Experimental results

Task: give the experimental result for Si (acceptor, thermal ionisation energy, for Ga).
Answer: defect level above the valence band 74 meV